Task: give the experimental result for Cu (fcc, second term of two-exponential fit, for Cu, 1010 to 1352 K).
Answer: activation energy of diffusion 239 kJ/mol

Q: What activation energy of diffusion has been measured for Fe0.725Co0.275 (for Co, 1333 to 1583 K)?
A: 266 kJ/mol.

Task: give the experimental result for Sn (for Hg, along [001], 450 to 500 K).
Answer: activation energy of diffusion 106 kJ/mol

Task: give the experimental result for Nb0.10Ti0.90 (polycrystal, for U, 1173 to 1673 K).
Answer: activation energy of diffusion 182 kJ/mol

Task: give the experimental result for Au (vacancy mechanism, for Ag).
Answer: activation energy of diffusion 168 kJ/mol

Task: give the experimental result for Cu (polycrystal, for Cu, 1073 to 1313 K).
Answer: activation energy of diffusion 203 kJ/mol

Task: give the experimental result for Co0.9478Mn0.0522 (polycrystal, Curie temperature to 1473 K, for Mn).
Answer: activation energy of diffusion 257 kJ/mol

Q: What activation energy of diffusion has been measured for KAlSi3O8 (orthoclase, for O)?
A: 107 kJ/mol.

Task: give the experimental result for Ni (for Si, 1400 to 1600 K).
Answer: activation energy of diffusion 258 kJ/mol

Q: What activation energy of diffusion has been measured for Au0.95Pt0.05 (intrinsic diffusion in a concentration gradient, for Pt)?
A: 226 kJ/mol.

Task: give the experimental result for KBr (for Tl, 620 to 770 K).
Answer: activation energy of diffusion 192 kJ/mol

Task: give the experimental result for Pu0.4Zr0.6 (εβ, intrinsic diffusion in concentration gradient, for Pu).
Answer: activation energy of diffusion 113 kJ/mol